| compound | density [g/cm³], lab-measured |
|---|---|
| Mn3(PO4)2(OH)2(H2O)4 (bermanite) | 2.8 |
| FeSiO3 (clinoferrosilite) | 4.1 |